{"formula": "Pu (Fm-3m, δ, for Pu, 594 to 715 K)", "source": "measured", "diffusion prefactor D0 [cm²/s]": 0.0517}
{"formula": "Nb (for D)", "source": "measured", "diffusion prefactor D0 [cm²/s]": 0.00054}